Values from experiment

formula	electron affinity (lab-measured) [eV]
SiO2	0.9
InP (p-type)	4.38
ZnO	4.8
Ge (Fd-3m, diamond, 300 K)	4.1
GaAs	4
SiC (P63mc, 6H)	3.8
ZnO ((10-10) face, sputtered and annealed, extrapolated to time zero after annealing)	4.6
CdS (P63mc, wurtzite)	4.8
GaSb	4.03
K3Sb (hexagonal, n-type)	1.6
CdTe (approximate value)	4.28
TiO2 (P42/mnm, rutile, approximate)	3.9
Zn2Mo3O8 (film)	4.4
SiC (4H)	3.7
Si ((111) face)	4.01
InAs (vacuum-cleaved surface)	4.9